Values from experiment

| composition | Vickers hardness [kgf/mm²], experimental |
|---|---|
| Cu6Sn5 (298 K) | 378 |